In the laboratory, FeSe2 (ferroselite) shows a unit cell of a = 4.801 Å, b = 5.776 Å, c = 3.585 Å.
According to lab measurements, CePO4 (monazite) has a unit cell of a = 6.761 Å, b = 6.966 Å, c = 6.45 Å.
In the laboratory, Zn2In2S5 (hexagonal, polytype IIa) shows a unit cell of c = 30.85 Å.
According to lab measurements, CuFe2S3 (Fm-3m, isocubanite) has a unit cell of a = 5.303 Å.
In the laboratory, NdCsP4O12 (I-43d, cubic) shows a unit cell of a = 15.223 Å.
In the laboratory, Cu25Ru75 (film, fcc, metastable, formed by ion irradiation) shows a unit cell of a = 3.65 Å.
In the laboratory, PrNi5 (P6/mmm, D2d) shows a unit cell of a = 4.94 Å, c = 3.97 Å.
According to lab measurements, SnO (film, α (PbO structure), (001) plane spacing) has a unit cell of c = 4.836 Å.
According to lab measurements, Gd2Fe17 (P63/mmc, Th2Ni17 type) has a unit cell of a = 8.496 Å, c = 8.345 Å.
In the laboratory, Cr3P (tetragonal) shows a unit cell of c = 4.56 Å.
In the laboratory, Li (Im-3m, bcc, 80 K) shows a unit cell of a = 3.47 Å.
According to lab measurements, LuNiAl2 (MgCuAl2 type) has a unit cell of a = 4.038 Å, b = 9.875 Å, c = 6.9 Å.
According to lab measurements, Al2CuMg (S', orthorhombic) has a unit cell of a = 4.01 Å, b = 9.25 Å, c = 7.15 Å.
In the laboratory, CuCrO2 (R-3m, mcconnellite, delafossite type) shows a unit cell of a = 2.983 Å, c = 17.16 Å.
According to lab measurements, S4N4H4 has a unit cell of a = 7.988 Å, b = 12.244 Å, c = 6.743 Å.
According to lab measurements, HfN (Fm-3m, rock-salt) has a unit cell of a = 4.54 Å.